Reported measurements

formula, source, magnetic order
"LaMnO3 (A-type, layered)", measured, antiferromagnetic
"Fe (Fm-3m, γ, fcc, coherent precipitates in copper)", measured, antiferromagnetic
IrMnSb (semi-Heusler), measured, ferromagnetic
Fe7Se8 (NiAs-derived), measured, ferrimagnetic